{"formula": "CrVO4 (Cmcm, powder, orthorhombic Cmcm)", "source": "measured", "magnetic order": "antiferromagnetic"}
{"formula": "MnAu", "source": "measured", "magnetic order": "antiferromagnetic"}
{"formula": "CePt2In7 (commensurate and incommensurate orders coexist, 1.6 K)", "source": "measured", "magnetic order": "antiferromagnetic"}
{"formula": "Ni3Pt (Pm-3m, Cu3Au type (L1_2))", "source": "measured", "magnetic order": "ferromagnetic"}
{"formula": "Cu2MnGa (Heusler)", "source": "measured", "magnetic order": "ferromagnetic"}
{"formula": "NpCr2Si2 (I4/mmm, ThCr2Si2 type)", "source": "measured", "magnetic order": "antiferromagnetic"}
{"formula": "Rb2MnF4 (4.2 K)", "source": "measured", "magnetic order": "antiferromagnetic"}
{"formula": "FeNb3S6 (coexisting stripe and zigzag phases)", "source": "measured", "magnetic order": "antiferromagnetic"}
{"formula": "Gd2Mo2O7 (Fd-3m, pyrochlore, nominal, oxygen content 7-x)", "source": "measured", "magnetic order": "ferromagnetic"}
{"formula": "CoAl0.1Fe1.9O4 (spinel, 10 K)", "source": "measured", "magnetic order": "ferrimagnetic"}
{"formula": "Ca2RuO4 (K2NiF4 type)", "source": "measured", "magnetic order": "antiferromagnetic"}
{"formula": "Cr (bcc, incommensurate spin density wave)", "source": "measured", "magnetic order": "antiferromagnetic"}
{"formula": "Bi2Fe4O9 (Pbam, ceramic, mullite-type orthorhombic)", "source": "measured", "magnetic order": "antiferromagnetic"}
{"formula": "UNi2", "source": "measured", "magnetic order": "ferromagnetic"}
{"formula": "NiF2 (P42/mnm, rutile, canted, weak ferromagnetic moment, spins perpendicular to c)", "source": "measured", "magnetic order": "antiferromagnetic"}
{"formula": "VOBr (bulk, orthorhombic layered)", "source": "measured", "magnetic order": "antiferromagnetic"}
{"formula": "LuCu3Fe4O12 (Pn-3, A-site-ordered quadruple perovskite)", "source": "measured", "magnetic order": "ferrimagnetic"}
{"formula": "FeOOH (goethite (α))", "source": "measured", "magnetic order": "antiferromagnetic"}
{"formula": "DyFeWO6 (Pna21, noncollinear)", "source": "measured", "magnetic order": "antiferromagnetic"}
{"formula": "Nd2Co12P7 (ground state; ferromagnetic at higher temperature, Nd and Co sublattice moments opposed)", "source": "measured", "magnetic order": "antiferromagnetic"}
{"formula": "Cr2BeO4 (spiral or helical, 4.2 K)", "source": "measured", "magnetic order": "antiferromagnetic"}
{"formula": "NiF2 (slightly canted, with parasitic ferromagnetism)", "source": "measured", "magnetic order": "antiferromagnetic"}
{"formula": "GdPt2", "source": "measured", "magnetic order": "ferromagnetic"}
{"formula": "Fe3Si (Im-3m, bcc, atomically disordered)", "source": "measured", "magnetic order": "ferromagnetic"}
{"formula": "Fe2O3 (hematite (α), below spin-reorientation transition at about -11 C; weakly ferromagnetic above)", "source": "measured", "magnetic order": "antiferromagnetic"}
{"formula": "Nd0.6Pb0.4MnO3", "source": "measured", "magnetic order": "ferromagnetic"}
{"formula": "Mn(NH3)Cl2", "source": "measured", "magnetic order": "antiferromagnetic"}
{"formula": "CoCl2(H2O)2 (C2/m, monoclinic)", "source": "measured", "magnetic order": "antiferromagnetic"}
{"formula": "Fe2O3 (R-3c, hematite, below -10 C; weakly ferromagnetic at room temperature)", "source": "measured", "magnetic order": "antiferromagnetic"}
{"formula": "TbPO4 (zircon type)", "source": "measured", "magnetic order": "antiferromagnetic"}
{"formula": "Pr2NiO4 (K2NiF4 type)", "source": "measured", "magnetic order": "antiferromagnetic"}
{"formula": "Co2Ti1.25Al0.75 (Fm-3m, polycrystal, L21 Heusler)", "source": "measured", "magnetic order": "ferromagnetic"}